Laboratory data

| compound | bond length [Å], measured |
|---|---|
| Rb2Pd(CN)4(H2O)1 (C1 site, uncorrected for thermal motion, for Pd-C) | 2 |
| AlB2 (AlB2 type, for B-B) | 1.7 |
| Se (trigonal, average, for Se-Se) | 2.4 |
| WAl5 (hP12, for Al-Al) | 2.8 |